composition, source, unit cell
"LiNi0.5Ti0.5O2 (Fm-3m, disordered NaCl type)", lab-measured, a = 4.144 Å